Reported measurements

Task: give the experimental result for Cd (minimum over directions, along c).
Answer: Young's modulus 28.24 GPa

Q: What Young's modulus has been measured for SiO2 (amorphous)?
A: 73.03 GPa.

Q: What Young's modulus has been measured for Ni (from elastic compliances, along [111])?
A: 294 GPa.

Task: give the experimental result for Si (film, polysilicon, boron-doped, 2-10 um thick).
Answer: Young's modulus 150 GPa

Q: What Young's modulus has been measured for Au (thin rod)?
A: 81.2 GPa.

Q: What Young's modulus has been measured for Nb (polycrystal, compact niobium, 1870 K)?
A: 96 GPa.

Q: What Young's modulus has been measured for Si3N4 (amorphous, film, PECVD cantilever beam)?
A: 238 GPa.

Task: give the experimental result for TiN (cubic).
Answer: Young's modulus 440 GPa

Task: give the experimental result for Th.
Answer: Young's modulus 78 GPa

Q: What Young's modulus has been measured for GaN?
A: 320 GPa.

Q: What Young's modulus has been measured for SiC (ceramic, pressureless sintered, 2% porosity)?
A: 440 GPa.

Q: What Young's modulus has been measured for Al2O3 (R-3c, ceramic, α, 99.9% pure, grain size 1-6 um, density 3.96 g/cm3)?
A: 366 GPa.

Task: give the experimental result for SiC (ceramic, α).
Answer: Young's modulus 410 GPa

Task: give the experimental result for Ti0.720Nb0.201Ta0.046Zr0.033 (Im-3m, polycrystal, β (bcc), composition converted from wt%).
Answer: Young's modulus 65 GPa

Q: What Young's modulus has been measured for KCr(SO4)2(H2O)12 (alum, cubic, along [100])?
A: 15.8 GPa.

Q: What Young's modulus has been measured for SiO2 (amorphous, 293 K)?
A: 68.9 GPa.

Q: What Young's modulus has been measured for Cu (commercially pure, C11000, 644 K)?
A: 94.5 GPa.

Q: What Young's modulus has been measured for Si (whisker, 298 K)?
A: 182 GPa.

Task: give the experimental result for TiB2 (hexagonal).
Answer: Young's modulus 537 GPa

Q: What Young's modulus has been measured for H2O (P63/mmc, ice I (hexagonal), 263 K)?
A: 9.48 GPa.

Q: What Young's modulus has been measured for Co (P63/mmc, polycrystal, hcp, annealed, 673 K)?
A: 188 GPa.

Q: What Young's modulus has been measured for C (monolayer, graphene, 2D material, in the basal plane)?
A: 1000 GPa.

Task: give the experimental result for MoSi2 (I4/mmm, tetragonal, about 95% dense, 5.991 g/cc).
Answer: Young's modulus 383.9 GPa

Task: give the experimental result for V (polycrystal, bcc).
Answer: Young's modulus 130.9 GPa